Reported measurements

[experimental] La1.9Sr0.1CuO4 (setting with long axis b, possibly oxygen deficient): unit cell = a = 5.365 Å, b = 13.19 Å
[experimental] HfO2 (cubic): unit cell = a = 5.1 Å
[experimental] Gd3Co2GaGe2O12 (Ia-3d, garnet): unit cell = a = 12.45 Å
[experimental] ThAl3 (hexagonal): unit cell = a = 6.49 Å, c = 4.61 Å
[experimental] K2PtCl6 (Fm-3m, K2PtCl6 type): unit cell = a = 9.755 Å
[experimental] Ti27Mn57V13Zr3 (P63/mmc, C14 Laves): unit cell = a = 4.858 Å, c = 7.978 Å
[experimental] SiO2 (β-quartz, 863 K): unit cell = a = 4.998 Å, c = 5.46 Å
[experimental] CrBr3 (R-3, hexagonal axes): unit cell = a = 6.308 Å, c = 18.35 Å
[experimental] C12SbCl3.9 (stage 1 graphite intercalation compound, c-axis identity period (layer repeat)): unit cell = c = 9.5 Å
[experimental] Mn3O4 (tetragonally distorted spinel, pseudocubic spinel cell, c/a 1.160, quenched from 1400 C in 0.001 atm O2): unit cell = a = 8.138 Å
[experimental] Sr10(PO4)6F2 (P63/m, apatite): unit cell = a = 9.717 Å
[experimental] FeNb0.8W0.2O4 (powder, wolframite): unit cell = b = 5.637 Å
[experimental] Co2Mo6S6O2: unit cell = a = 9.49 Å, c = 10.11 Å
[experimental] KZnF3 (perovskite-type): unit cell = a = 4.055 Å
[experimental] GaAs (bulk, 300 K): unit cell = a = 5.653 Å
[experimental] Ti1.7P (orthorhombic): unit cell = a = 7.438 Å, b = 9.752 Å, c = 6.505 Å
[experimental] Sr(NO3)2 (pyrite-like): unit cell = a = 7.81 Å
[experimental] HgSn15 (orthorhombic, approximate composition): unit cell = a = 3.2 Å, b = 5.55 Å, c = 2.98 Å
[experimental] Al2SiO5 (andalusite, 298 K): unit cell = a = 7.798 Å
[experimental] YMn2O5: unit cell = a = 7.28 Å, b = 8.5 Å, c = 5.69 Å
[experimental] Ni2P (P-62m, Fe2P type): unit cell = c = 3.392 Å
[experimental] ReBe2 (P63/mmc, MgZn2 type (C14)): unit cell = a = 4.35 Å, c = 7.09 Å
[experimental] Na7.23Ag0.77Ge4Se10 (monoclinic): unit cell = a = 8.104 Å, b = 20.156 Å, c = 13.985 Å
[experimental] Ni3(AsO4)2(H2O)8 (annabergite): unit cell = a = 10.14 Å, b = 13.31 Å, c = 4.71 Å
[experimental] Hg2Cu2F6S (Fd-3m, pyrochlore): unit cell = a = 10.735 Å
[experimental] SnSe2 (film, hexagonal): unit cell = a = 3.78 Å, c = 6.13 Å
[experimental] PrFe2Ge2 (I4/mmm, powder, ThCr2Si2 type): unit cell = a = 4.055 Å, c = 10.524 Å
[experimental] AgAuZn2 (Fm-3m, L2_1 Cu2MnAl type, slow cooled to room temperature): unit cell = a = 6.294 Å
[experimental] CsC16: unit cell = a = 4.95 Å, c = 18.55 Å
[experimental] PrHTe (tetragonal): unit cell = a = 4.42 Å, c = 9.05 Å
[experimental] Cu3Sn (P63/mmc, hcp): unit cell = a = 2.755 Å, c = 4.319 Å
[experimental] CrOBr (300 K): unit cell = a = 3.861 Å, b = 8.191 Å, c = 3.23 Å